According to lab measurements, CuF2 (monoclinic, distorted rutile, P21/n setting) has a unit cell of a = 4.59 Å, b = 4.54 Å, c = 3.32 Å.

In the laboratory, Mo3C2 (η, hexagonal) shows a unit cell of a = 3.01 Å.

According to lab measurements, Y3Al4FeO12 (Ia-3d, powder, garnet) has a unit cell of a = 12.08 Å.

In the laboratory, Ca1.72Pb0.28Mn0.77Pb0.23O4 (I41/acd, tetragonal K2NiF4-type superstructure) shows a unit cell of a = 5.189 Å, c = 24.156 Å.

In the laboratory, Zn4(OH)2Si2O7(H2O) (hemimorphite, orthorhombic) shows a unit cell of a = 8.37 Å, b = 10.719 Å, c = 5.12 Å.

According to lab measurements, OsSi (Pm-3m, B2) has a unit cell of a = 2.96 Å.

According to lab measurements, CePdSn (TiNiSi type) has a unit cell of a = 7.541 Å, b = 4.705 Å, c = 7.984 Å.

In the laboratory, Ca2Al2Si3O10(OH)2 (prehnite) shows a unit cell of a = 4.646 Å, b = 5.483 Å, c = 18.486 Å.

According to lab measurements, HfS3 (monoclinic) has a unit cell of a = 5.08 Å, b = 3.58 Å, c = 8.96 Å.

In the laboratory, Cu5Si (A13) shows a unit cell of a = 6.21 Å.

In the laboratory, Pb10Si3Se3O24F2 (P63/m, powder, apatite, nominal composition, slight decomposition possible) shows a unit cell of a = 10.15 Å, c = 7.48 Å.

According to lab measurements, HgBa2CaCu2O6 (P4/mmm, tetragonal, Tc 121 K) has a unit cell of a = 3.856 Å, c = 12.652 Å.

According to lab measurements, Pd3Sn (Fm-3m, A1, disordered) has a unit cell of a = 3.97 Å.

In the laboratory, SmBa2Cu3O6.98 (orthorhombic, 10 K) shows a unit cell of a = 3.844 Å, b = 3.901 Å, c = 11.692 Å.

According to lab measurements, Co2Ge3Te3 (trigonal) has a unit cell of a = 12.332 Å, c = 15.107 Å.

In the laboratory, Na1.79Ho0.39Al21.67O34 (β-Al2O3) shows a unit cell of a = 5.587 Å, c = 22.54 Å.